Experimental results

GaAs (averaged value) by measurement -> hole mass 0.5 m_e
InP (p-type, cyclotron mass, B along [100], heavy holes, 110 K) by measurement -> hole mass 0.56 m_e
PbS (band edge, L valley, T <= 8 K, transverse) by measurement -> hole mass 0.075 m_e
SiC (P63mc, 6H, longitudinal) by measurement -> hole mass 1.85 m_e
InAs0.82Sb0.18 (polycrystal, 3.7e+16 carriers per cm³, n-type sample, heavy holes, 300 K) by measurement -> hole mass 0.45 m_e
Ga0.47In0.53As (directional geometric average mass) by measurement -> hole mass 0.4 m_e
InAs (heavy holes, 298 K) by measurement -> hole mass 0.57 m_e
PbTe (band edge, L valley, T <= 8 K, transverse) by measurement -> hole mass 0.022 m_e
InAs (heavy holes) by measurement -> hole mass 0.43 m_e
Ge (Fd-3m, diamond, averaged over directions, light holes) by measurement -> hole mass 0.04 m_e
PtSb2 (Pa-3, pyrite, density-of-states, single ellipsoid, assuming acoustic-phonon scattering, 77 K) by measurement -> hole mass 0.41 m_e
HgTe (Γ8 band, along [111], 4.2 K) by measurement -> hole mass 0.445 m_e
Bi0.92Sb0.08 (p-type, L-point holes, along ellipsoid axis 2) by measurement -> hole mass 0.0025 m_e
Cu2O (Pn-3m, cuprite, polaron mass, uncorrected, light holes) by measurement -> hole mass 0.58 m_e
Ge (Fd-3m, diamond, average over warped band, light holes) by measurement -> hole mass 0.043 m_e
ZnTe (F-43m, sphalerite, light holes) by measurement -> hole mass 0.15 m_e